[lab-measured] Tl4CrI6 (Cccm, powder, β, shortest of three Cr-I distances, low temperature, for Cr-I): bond length = 2.8 Å
[lab-measured] LiK2P3O9(H2O) (mean over LiO4 tetrahedron, for Li-O): bond length = 1.9 Å
[lab-measured] SnP (I4mm, powder, GeP type, tetragonal, high-pressure phase quenched to ambient, for Sn-P): bond length = 2.5 Å
[lab-measured] KSbS2 (C2/c, for Sb-S): bond length = 2.4 Å
[lab-measured] Cs2(Pt(CN)4)(FHF)0.23 (I4/mcm, intrachain, for Pt-Pt): bond length = 2.9 Å
[lab-measured] N2H6SO4 (P212121, for N-N): bond length = 1.4 Å
[lab-measured] Gd2(OH)4SO4(H2O)2 (powder, shortest rare earth-hydroxyl oxygen distance, for Gd-O): bond length = 2.4 Å
[lab-measured] H2O (Pn-3m, ice VII, for O-O): bond length = 3 Å
[lab-measured] Rb2TeCl6 (Fm-3m, K2PtCl6 type, corrected for rigid-body thermal motion, for Te-Cl): bond length = 2.5 Å
[lab-measured] NaH2PO4 (hydrogen bond with O-O 2.550 A, for O-H): bond length = 1 Å
[lab-measured] CaCu3Mn4O12 (Im-3, cubic perovskite-like, for Ca-O): bond length = 2.6 Å
[lab-measured] SnO (for Sn-O): bond length = 2.2 Å
[lab-measured] (NH4)2Cd2(SO4)3 (shortest of four S-O bonds, S-O(4), for S-O, 298 K): bond length = 1.5 Å
[lab-measured] Cs2S6 (5th bond along S6 chain, for S-S): bond length = 2 Å
[lab-measured] (H3O(H2O)3)2Tc6Br11 (P21/c, for Tc-Tc): bond length = 2.6 Å
[lab-measured] CsH (fcc, for Cs-H): bond length = 3.2 Å